Experiments find that KI has a shear modulus of 6.2 GPa.

Experiment gives W (annealed, 298 K) a shear modulus of 158.6 GPa.

Experiments find that B (R-3m, β-rhombohedral (R-105)) has a shear modulus of 203 GPa.

Experiments find that ZnS (F-43m, zincblende, on (111) plane, derived from elastic constants, along in (111) plane) has a shear modulus of 28.47 GPa.

Experiment gives RbI (Fm-3m, rock salt, Hill average of measured single-crystal constants, 295 K) a shear modulus of 4.99 GPa.

Experiment gives ZnO a shear modulus of 44.2 GPa.

Experiment gives Au a shear modulus of 25.5 GPa.

Experiments find that Mg (polycrystal, as-extruded, textured, shear polarised along transverse direction, 298 K) has a shear modulus of 16.52 GPa.